Laboratory data

By experiment, one obtains for NiSn (298 K) a formation enthalpy of -62.7 kJ/mol.